Values from experiment

Si | lab-measured | Debye temperature 370 °C